Reported measurements

composition, source, diffusion coefficient [cm²/s]
"GaN (Mg+N implanted, 1000 C pre-anneal then gyrotron, 500 nm below Matano plane, for Mg, 1693 K)", measured, 1.4e-14
"U (0.025 at% Mg, for Mg, 773 K)", measured, 3.3e-11
"Fe0.88Zn0.12 (Im-3m, α, chemical interdiffusion coefficient, for Zn, 926 K)", measured, 5.23e-13
"Fe (δ, at melting point, for C, 1809 K)", measured, 5.72e-05
"CoCr2O4 (Fd-3m, spinel, in equilibrium with Cr2O3, for Co, 1473 K)", measured, 3.8e-12
"Ge (for In, 1123 K)", measured, 8e-13
"Si (for B, 1373 K)", measured, 4e-13
"Cu0.975Au0.025 (intrinsic diffusivity in concentration gradient, for Au, 1133 K)", measured, 2e-10
"Fe (Im-3m, α, partial diffusion coefficient, for Ti, 1373 K)", measured, 1.2e-09
"GdBaCo2O5 (layered double perovskite, tracer diffusion, for O, 848 K)", measured, 4.8e-10
"NaCl (self-diffusion, 22Na tracer, very pure crystal, for Na, 779 K)", measured, 1.45e-11
"AgBr (2-4 mol% Pb, for Pb, 472 K)", measured, 1e-09
"WO3 (film, chemical diffusion coefficient, sputtered film in propylene carbonate, for Li)", measured, 2.1e-11
"La0.6Sr0.4Co0.4Ni0.6O3 (perovskite, tracer, oxygen-nonstoichiometric O3-x, for O, 1173 K)", measured, 6e-07
"Fe (for C, 1473 K)", measured, 1.35e-06
"Si (for Co, 1429 K)", measured, 8e-06
"Si (for P, 1573 K)", measured, 8e-12
"Zn0.131Cd0.035Ag0.834 (fcc, main ternary interdiffusion coefficient, Ag solvent-fixed frame, for Zn, 873 K)", measured, 1.2e-10
"GeO2 (film, 1 atm N2, 10 s anneal, initial interface assumed abrupt, for O, 873 K)", measured, 1e-14
"Gd (α, at 90% of melting temperature, for C)", measured, 1.8e-06
"Al (for Al, 673 K)", measured, 2e-11
"Ce0.75Zr0.25O2 (bulk, loaded with 5 wt% Ni, for O, 973 K)", measured, 1.3e-14
"Pd0.448Au0.283Ag0.271 (ternary interdiffusion coefficient, direct term, Ag as dependent component, for Pd, 1393 K)", measured, 8.06e-09
"Fe (ferrite, ferrite lamellae in Cr pearlitic steel, approximate, cementite assumed perfect sink, for Cr, 870 K)", measured, 4.8e-15
"KAlSi3O8 (orthoclase, natural Or94 grains in alkali salt fluid, cylindrical model, for K, 1073 K)", measured, 2.4e-13
"Pd0.448Au0.283Ag0.271 (ternary interdiffusion coefficient, direct term, Ag as dependent component, for Pd, 1198 K)", measured, 2.74e-10
"Ge (control sample without ultrasound, for Ga, 873 K)", measured, 1.7e-16
"Cu0.775Zn0.225 (intrinsic coefficient in a concentration gradient, from Darken analysis, not tracer, for Cu, 1058 K)", measured, 2.2e-09
"Fe (chemical diffusion, 0-3.4 at% W, for W, 1603 K)", measured, 1e-09
"Co0.95Ga0.0333O (polycrystal, tracer diffusion, 90-95% dense, for Ga, 1783 K)", measured, 1.71e-07
"Si (for Sb, 1373 K)", measured, 2.5e-14
"Ge (for As, 953 K)", measured, 1e-12